Measurements on Ti41.5Zr41.5Ni17 (icosahedral quasicrystal (Bergman-type), calorimetric) yield a Debye temperature of 270 K.